Reported measurements

formula, source, Curie temperature [K]
"SmFe2Co8SiC0.5 (I41/amd, polycrystal, BaCd11 type)", experimental, 660
"PuPt2 (Fd-3m, cubic Laves phase (MgCu2 type))", experimental, 6
Ca2CrWO6, experimental, 160
Tb0.5Ho0.5, experimental, 78
"YMnO3 (film, hexagonal, highly strained regions of oxygen-deficient film on Al2O3, coexisting with antiferromagnetic phase)", experimental, 43
"Fe40Ni40Si13B7 (amorphous, scaling fit to effective hyperfine field, lorentzian field distribution)", experimental, 509.6
"Cr2Ge2Te6 (film, exfoliated bilayer)", experimental, 30
"GdFe10.5W1.5 (I4/mmm, ThMn12 type)", experimental, 550
"CuCr2Te4 (Fd-3m, spinel, approximate)", experimental, 350
BaSrFeMoO6 (double perovskite), experimental, 340
"CoMnSb (F-43m, C1b half-Heusler, approximate)", experimental, 471
"UCu5Sn (powder, from temperature dependence of hyperfine field)", experimental, 54
"Ga0.875Mn0.125As (ZnS structure, approximate, highest measured value)", experimental, 185
"Mg1.2Fe1.6Ti0.2O4 (Fd-3m, polycrystal, spinel, quenched from 1200 C)", experimental, 490
Tb3Fe5O12, experimental, 565
"Tl2Mn2O7 (Fd-3m, pyrochlore)", experimental, 142
Pr2Co14Mn3, experimental, 791
Gd0.5Ag0.5 (amorphous), experimental, 100
Er3Fe5O12 (garnet), experimental, 556
"Cd0.97In0.03Cr2S4 (polycrystal, at 1 T)", experimental, 92.9
"GdRh2 (Fd-3m, cubic Laves, approximate)", experimental, 75
CuCr2Se3.5Cl0.5 (approximate), experimental, 385
NdRu4P12 (filled skutterudite), experimental, 1.6
Ni94.3Co0.5Cr4.05 (polycrystal), experimental, 430